YbAl2 has a bandgap of 0 eV. It is a metal. The bandgap of Yb2Ni12P7 is 0 eV, as it is metallic.